Values from experiment

composition & method & vacancy formation energy [kcal/mol] \\
\hline
Pb & experiment & 12 \\
Au (average of experimental values) & experiment & 23 \\
Cu (given as free energy of vacancy formation) & experiment & 32.2 \\
Au & experiment & 20 \\
Na (for Na) & experiment & 9.1 \\
Pt (average of several measurements, for Pt) & experiment & 30 \\